compound, source, density [g/cm³]
"Sc (α, 273 K)", experimental, 2.989
"Co2SiO4 (olivine, 298 K)", experimental, 4.706
"Cu (commercial grade, 1356 K)", experimental, 8.32
"MgAl2O4 (Fd-3m, ceramic, spinel, theoretical density)", experimental, 3.59
Pb2Zn(OH)4SO4(H2O) (cherokeeite), experimental, 5.011
BN (theoretical density), experimental, 2.27
"Ca2BAsO4(OH)4 (I-4, cahnite, calculated from lattice constants)", experimental, 3.177
"SrCeO3 (perovskite, from unit-cell volume)", experimental, 5.854
CaCr2O7(H2O)4.5 (from specific gravity), experimental, 2.136
"Ca(UO2)2Si6O15(H2O)5 (haiweeite, printed as specific gravity)", experimental, 3.11
KClO4 (291 K), experimental, 2.527
Ce (printed as specific gravity), experimental, 6.771
Cu2ZnGeSe4 (tetragonal), experimental, 5.48
"Sn (β-Sn, tetragonal)", experimental, 7.31
"TaFeTe4 (C2/m, α, 95 K)", experimental, 8.461
"MnCl2 (R-3m, scacchite)", experimental, 2.98
"K2HgSnSe4 (tetragonal, calculated from X-ray cell)", experimental, 5.237
(NH4)3Rh(NO2)6 (Fm-3), experimental, 2.214
"SiC (moissanite, hexagonal, specific gravity)", experimental, 3.218
"CaAl2Si6O16(H2O)4 (yugawaralite, specific gravity)", experimental, 2.25
"Be (α, cph, 293.2 K)", experimental, 1.85
Al2O3 (κ), experimental, 3.72
"YF3 (Pnma, orthorhombic YF3 type, X-ray density)", experimental, 5.069
Dy (298 K), experimental, 8.56